Values from experiment

Experiments find that Cs2UO4 (I4/mmm, K2MgF4 type) has a unit cell of a = 4.38 Å, c = 14.79 Å.
Experiments find that YbH2 (PbCl2 type, 298 K) has a unit cell of a = 5.904 Å, b = 3.57 Å, c = 6.792 Å.
Experiment gives Ni2MnAl (B2/L2_1, slow-cooled, partly disordered) a unit cell of a = 5.821 Å.
Experiments find that HoBa2Cu3O7 has a unit cell of a = 3.846 Å, b = 3.881 Å, c = 11.64 Å.